Laboratory data

Measurements on Si (n-type Si, C54 TiSi2, with TiSi2) yield a Schottky barrier for electrons of 0.58 eV. By experiment, one obtains for SiC (F-43m, 3C, n-type, as-deposited contact, with Tb) a Schottky barrier for electrons of 0.35 eV. By experiment, one obtains for CdSe (film, evaporated film, with Al) a Schottky barrier for electrons of 0.98 eV. By experiment, one obtains for GaAs (sputtered Au:Mo contact, annealed 400 C 23 h, ideality factor 1.06, with Mo) a Schottky barrier for electrons of 0.67 eV. Measurements on ZnO (film, (000-1) face, O-terminated surface, before annealing, approximate, with Mn, 298 K) yield a Schottky barrier for electrons of 1.1 eV. By experiment, one obtains for SiC (P63mc, film, (0001) face, 1.4e+18 carriers per cm³, 6H, n-type epilayer, Si-face, as-deposited Ti/TiN/Pt contact, with Ti) a Schottky barrier for electrons of 0.82 eV. Measurements on GaAs (n-type, apparent barrier, as-deposited, inhomogeneous interface, with Al) yield a Schottky barrier for electrons of 0.7 eV. By experiment, one obtains for Xe (film, (110) face, solid, few-monolayer Xe film on clean Ag(110), with Ag) a Schottky barrier for electrons of 3.7 eV. By experiment, one obtains for GaAs (n-type, Nd about 1e15 cm-3, with Au) a Schottky barrier for electrons of 0.95 eV. By experiment, one obtains for GaAs ((100) face, n-type, CE surface, with Al, 300 K) a Schottky barrier for electrons of 0.73 eV. Measurements on GaAs (n-type, highest reported value, with In, 300 K) yield a Schottky barrier for electrons of 0.83 eV. By experiment, one obtains for Si (n-type, highest reported value, with ErSi2) a Schottky barrier for electrons of 0.39 eV. Measurements on HfO2 (film, with Al) yield a Schottky barrier for electrons of 2.5 eV. By experiment, one obtains for GaAs (n-type, with Al) a Schottky barrier for electrons of 0.8 eV. Measurements on GaAs ((100) face, n-type, S at interface, with Au) yield a Schottky barrier for electrons of 1 eV. By experiment, one obtains for GaAs ((100) face, 1e+18 carriers per cm³, electroless Au on Ru-activated surface, intermediate Ru submonolayer, with Au) a Schottky barrier for electrons of 1.12 eV.